Experimental results

By experiment, one obtains for Sr2Nb2O7 (eps33, at 1 kHz, along c, 298 K) a static permittivity of 43.

By experiment, one obtains for CaSO4(H2O)2 (along x2, 298 K) a static permittivity of 5.2.